{"formula": "TiB2 (microhardness, load-dependent, approximate guide value)", "source": "measured", "Vickers hardness [kgf/mm²]": 3200}
{"formula": "FeSbS (gudmundite, 50 g load)", "source": "measured", "Vickers hardness [kgf/mm²]": 570}
{"formula": "Al2Cu (body-centred tetragonal, HV0.01 load)", "source": "measured", "Vickers hardness [kgf/mm²]": 632}
{"formula": "TaC (face-centred cubic, microhardness)", "source": "measured", "Vickers hardness [kgf/mm²]": 1800}
{"formula": "Al2O3", "source": "measured", "Vickers hardness [kgf/mm²]": 1750}
{"formula": "C (Fd-3m, diamond)", "source": "measured", "Vickers hardness [kgf/mm²]": 10000}
{"formula": "Mg80Y10Cu10 (amorphous, rapidly quenched ribbon)", "source": "measured", "Vickers hardness [kgf/mm²]": 218}
{"formula": "Pt (annealed)", "source": "measured", "Vickers hardness [kgf/mm²]": 65}
{"formula": "Nb70V10Si20 (amorphous, melt-quenched ribbon, 100 g load)", "source": "measured", "Vickers hardness [kgf/mm²]": 840}
{"formula": "Si3N4 (ceramic, commercial dense grade N600)", "source": "measured", "Vickers hardness [kgf/mm²]": 1400}
{"formula": "Ni (electrodeposited, annealed)", "source": "measured", "Vickers hardness [kgf/mm²]": 118}
{"formula": "CaF2 (fluorite)", "source": "measured", "Vickers hardness [kgf/mm²]": 190}
{"formula": "VC (Fm-3m, NaCl type, microhardness, 50 g load)", "source": "measured", "Vickers hardness [kgf/mm²]": 2800}
{"formula": "Pt0.909Rh0.091 (annealed)", "source": "measured", "Vickers hardness [kgf/mm²]": 75}
{"formula": "Sb2S3 (stibnite)", "source": "measured", "Vickers hardness [kgf/mm²]": 77}
{"formula": "Pt0.892Rh0.108 (polycrystal, annealed, typical value, composition converted from wt%)", "source": "measured", "Vickers hardness [kgf/mm²]": 55}
{"formula": "Np (polycrystal, cast, 99.1% pure)", "source": "measured", "Vickers hardness [kgf/mm²]": 355}
{"formula": "MoSi2 (ceramic, 94.9% dense)", "source": "measured", "Vickers hardness [kgf/mm²]": 820}
{"formula": "Cu0.706Zn0.294 (polycrystal, brass, 30 wt% Zn)", "source": "measured", "Vickers hardness [kgf/mm²]": 70}
{"formula": "Ni36Fe32Cr14P12B6 (amorphous)", "source": "measured", "Vickers hardness [kgf/mm²]": 863}
{"formula": "Pu6Co (I4/mcm, U6Mn type)", "source": "measured", "Vickers hardness [kgf/mm²]": 165}
{"formula": "Lu (10 kg load)", "source": "measured", "Vickers hardness [kgf/mm²]": 77}
{"formula": "VN (HV 0.05, 50 gf load)", "source": "measured", "Vickers hardness [kgf/mm²]": 1560}
{"formula": "B4C (microhardness, 50 g load)", "source": "measured", "Vickers hardness [kgf/mm²]": 3700}
{"formula": "Ca10(PO4)6(OH)2 (P63/m, ceramic, hydroxyapatite)", "source": "measured", "Vickers hardness [kgf/mm²]": 600}
{"formula": "Pt (Fm-3m, fcc, annealed)", "source": "measured", "Vickers hardness [kgf/mm²]": 39}
{"formula": "As (natural mineral, 100 g load)", "source": "measured", "Vickers hardness [kgf/mm²]": 63}
{"formula": "Mg (polycrystal, microhardness, sintered and hot extruded, grain size 60 um)", "source": "measured", "Vickers hardness [kgf/mm²]": 37.4}
{"formula": "Cu7Hg6 (kolymite, 20 g load, average)", "source": "measured", "Vickers hardness [kgf/mm²]": 247}
{"formula": "Nb0.85Mo0.15 (polycrystal, HV 10, sintered, rolled, annealed 1700 °C 45 min)", "source": "measured", "Vickers hardness [kgf/mm²]": 220}
{"formula": "LiF", "source": "measured", "Vickers hardness [kgf/mm²]": 136}
{"formula": "Nb0.15Mo0.85 (polycrystal, HV 10, sintered, rolled, annealed 1700 °C 45 min)", "source": "measured", "Vickers hardness [kgf/mm²]": 275}